- PbMoO4 (I41/a, at 589 nm, wulfenite, in the basal plane): refractive index (experimental) 2.402
- K2Mg2(SO4)3 (P213, at 589 nm, langbeinite): refractive index (experimental) 1.534
- LiAlSi2O6(H2O) (P21/m, at 589 nm, bikitaite, greatest principal value): refractive index (experimental) 1.523
- Fe5(PO4)3(OH)5(H2O)3 (at 589 nm, beraunite, least principal value): refractive index (experimental) 1.775
- BN (film, at 541 nm, glassy film from B2H6 and NH3 in H2, deposited at 600 C): refractive index (experimental) 1.8
- Ca2Co(AsO4)2(H2O)2 (at 589 nm, β-roselite, greatest principal value): refractive index (experimental) 1.756
- Hf (at 2384 nm, in the basal plane): refractive index (experimental) 2.25
- NaI (at 589 nm, cubic): refractive index (experimental) 1.774
- Ba(BO2)2 (R-3c, at 589.3 nm, α, in the basal plane): refractive index (experimental) 1.673
- KAl7(NO3)4Cl2(OH)16(H2O)8 (at 589 nm, sveite, least principal value): refractive index (experimental) 1.501
- FeTa2O6 (P42/mnm, at 671 nm, tapiolite, along c): refractive index (experimental) 2.42
- Al2SiO5 (andalusite, red light, natural mineral, middle principal value): refractive index (experimental) 1.638
- NaCa2Mg5Si7AlO22(OH)2 (at 589 nm, edenite, middle principal value): refractive index (experimental) 1.613
- InP (at photon energy near the band gap, 300 K): refractive index (experimental) 3.45
- Na4B10O17(H2O)7 (at 589 nm, nasinite, greatest principal value): refractive index (experimental) 1.524
- K4Pu(SO4)4(H2O)2 (at 589 nm, least principal value): refractive index (experimental) 1.531
- Na2SO4 (Fddd, at 589 nm, thenardite, least principal value): refractive index (experimental) 1.47
- Al23O27N5 (ceramic, at 5000 nm, AlON): refractive index (experimental) 1.653
- TiO2 (P42/mnm, at 470 nm, rutile, along c): refractive index (experimental) 3.1031
- Na4B10O17(H2O)7 (P-1, at 589 nm, ezcurrite, greatest principal value): refractive index (experimental) 1.529
- KFe2(PO4)2(OH)(H2O)2 (at 589 nm, leucophosphite, least principal value): refractive index (experimental) 1.707
- ZnTe (at 616 nm, cubic, point group -43m): refractive index (experimental) 3.01
- MnO (at 589 nm, manganosite): refractive index (experimental) 2.16
- YAl3(BO3)4 (at 589.3 nm, Nd-doped (NYAB), in the basal plane): refractive index (experimental) 1.7769
- Si (film, at 2500 nm, indicative, varies with preparation): refractive index (experimental) 3.53
- SrS2O6(H2O)4 (P62, at 589 nm, hexagonal, along c): refractive index (experimental) 1.5252
- As2Se3 (amorphous, at 10000 nm): refractive index (experimental) 2.7691
- MnO(OH) (P21/c, at 671 nm, manganite, least principal value): refractive index (experimental) 2.25
- Ge (at 413.3 nm): refractive index (experimental) 4.082
- SiO2 (at 200 nm, α-quartz, along c): refractive index (experimental) 1.6605
- La2O3 (film, at 250 nm): refractive index (experimental) 2.1
- BaSO4 (at 589 nm, barite, greatest principal value): refractive index (experimental) 1.647